Values from experiment

KH2PO4 (orthorhombic, ferroelectric phase, well below Curie point, along c) was studied experimentally, and its spontaneous polarisation equals 5.1 μC/cm².

As measured, NaNO2 (Imm2, maximum spontaneous polarisation) is found to have a spontaneous polarisation of 11.5 μC/cm².

LiCu2O2 was studied experimentally, and its spontaneous polarisation equals 0.0008 μC/cm².

HoMnO3 (hexagonal, along c) was studied experimentally, and its spontaneous polarisation equals 5.6 μC/cm².

BaTiO3 (perovskite, room-temperature or maximum value) was studied experimentally, and its spontaneous polarisation equals 26 μC/cm².

Ba9MgNb14O45 (tungsten bronze type) was studied experimentally, and its spontaneous polarisation equals 4 μC/cm².

As measured, YMnO3 (maximum value over temperature) is found to have a spontaneous polarisation of 5.6 μC/cm².

As measured, PbZr0.4Ti0.6O3 (film, from switching of epitaxial film, mostly c-axis oriented, along c) is found to have a spontaneous polarisation of 65 μC/cm².